{"formula": "TiSi2", "source": "experimental", "density [g/cm³]": 3.9}
{"formula": "GaP", "source": "experimental", "density [g/cm³]": 4.138}
{"formula": "MgAl2(PO4)2(OH)2(H2O)8 (gordonite, triclinic, calculated from X-ray cell)", "source": "experimental", "density [g/cm³]": 2.22}
{"formula": "Ca3B4O9(H2O)9 (olshanskyite)", "source": "experimental", "density [g/cm³]": 2.23}